Experiment gives Al (chemical diffusion, up to solubility limit, for Li, 690 to 870 K) an activation energy of diffusion of 139.4 kJ/mol.

Experiments find that Ti (polycrystal, β, for Sc, 1213 to 1843 K) has an activation energy of diffusion of 135.7 kJ/mol.

Experiment gives MgO (for Ca, 2123 to 2673 K) an activation energy of diffusion of 308.87 kJ/mol.

Experiments find that CePO4 (P21/c, monazite, 3He, synthetic, for He) has an activation energy of diffusion of 206 kJ/mol.

Experiments find that TiO2 (for Ti) has an activation energy of diffusion of 256.9 kJ/mol.

Experiments find that Cu (polycrystal, for Ni, 893 to 1353 K) has an activation energy of diffusion of 225 kJ/mol.

Experiment gives Cu (for Ir, 1183 to 1303 K) an activation energy of diffusion of 276.4 kJ/mol.

Experiment gives Al (fcc, for Al) an activation energy of diffusion of 127.2 kJ/mol.

Experiments find that Nb0.25Ti0.75 (polycrystal, for U, 1173 to 1673 K) has an activation energy of diffusion of 226.1 kJ/mol.

Experiment gives W0.61Mo0.39 (for W, 2373 to 2873 K) an activation energy of diffusion of 486 kJ/mol.

Experiments find that Cu (for H) has an activation energy of diffusion of 38.9 kJ/mol.

Experiments find that Cd (for Cd, along c) has an activation energy of diffusion of 76.3 kJ/mol.

Experiments find that Zr (β, chemical diffusion, 0-3.9 at.% Sn, for Sn, 1373 to 1573 K) has an activation energy of diffusion of 150.7 kJ/mol.

Experiment gives KAl2(AlSi3O10)(OH)2 (muscovite, for He) an activation energy of diffusion of 87 kJ/mol.

Experiment gives Mg1.874Fe0.126SiO4 (olivine, in evacuated tube, for Ni, along c, 1422 to 1507 K) an activation energy of diffusion of 193 kJ/mol.

Experiment gives Th (Fm-3m, α (fcc), for N) an activation energy of diffusion of 94 kJ/mol.

Experiment gives Ti (polycrystal, β, for W, 1173 to 1523 K) an activation energy of diffusion of 183.8 kJ/mol.

Experiment gives Ag (for Au, 991 to 1198 K) an activation energy of diffusion of 202.1 kJ/mol.

Experiments find that Pd (Fm-3m, fcc, for Pd, 1323 to 1773 K) has an activation energy of diffusion of 266.3 kJ/mol.

Experiments find that NiO (for Co, 1358 to 1922 K) has an activation energy of diffusion of 226.77 kJ/mol.

Experiments find that MgO (representative literature value, for Ni) has an activation energy of diffusion of 200 kJ/mol.

Experiments find that Pt (Fm-3m, fcc, for O) has an activation energy of diffusion of 326 kJ/mol.

Experiments find that Fe0.8959Si0.1041 (chemical diffusion, for Si, 1173 to 1373 K) has an activation energy of diffusion of 212.4 kJ/mol.

Experiments find that Fe (polycrystal, δ, for Fe) has an activation energy of diffusion of 258.3 kJ/mol.